Measured properties

composition, source, elastic constant C11 [GPa]
"HgIn2Te4 (I-42m, defect stannite, 77 K)", measured, 43.1
W, measured, 533